formula & method & density [g/cm³] \\
\hline
CaMgSiO4 (monticellite, 298 K) & experiment & 3 \\
LiNdP4O12 (C2/c, monoclinic) & experiment & 3.4 \\
CoSi & experiment & 6.6 \\
B2Li1.2Ni2.5 (P6222) & experiment & 5 \\